Reported measurements

compound	quadrupole splitting (experimental) [mm/s]
Fe4(OH)8Cl (green rust GR1, Fe(III) doublet D3, for Fe, 78 K)	0.41
FeIn2S4 (Fd-3m, thiospinel (indite), high-spin octahedral Fe2+, for Fe, 295 K)	3.3
Fe2F5(H2O)2 (Fe3+ site, for Fe, 295 K)	0.59
Fe3C (Pnma, cementite (θ), synthesized, for Fe, 298 K)	0.02
Fe2O3 (R-3c, powder, α, 2ε in magnetically split spectrum; annealed at 923 K, for Fe, 298 K)	0.24
K2Fe(CN)5NO (for Fe, 298 K)	1.8
FeS2 (Pa-3, pyrite, for Fe)	0.62
Fe6(OH)12SO4 (green rust two, GR2(SO4), Fe(III) site D3; interlayer water omitted from formula, for Fe, 78 K)	0.44
Mg0.9Fe0.1SiO3 (orthopyroxene, Fe2+ at octahedral M2 site, for Fe, 298 K)	2.1
AlFeF5(H2O)2 (for Fe, 80 K)	3
FeS2 (Pnnm, marcasite, for Fe, 300 K)	0.51
KFeS2 (for Fe, 298 K)	0.53
BaFe12O19 (hexaferrite, 4f1 site, for Fe, 80 K)	0.1
KAuCl4(H2O)2 (approximate average, for Au, 4.2 K)	1.3
Ru(NH3)5(N2)Cl2 (for Ru, 4.2 K)	0.2
Fe9O3(Si6O17)(OH)5 (P21/c, deerite, Fe3+ doublet; natural sample, minor Mg, Al, for Fe, 295 K)	0.56